{"formula": "TiO2 (tetragonal)", "source": "experimental", "elastic constant C11 [GPa]": 270.1}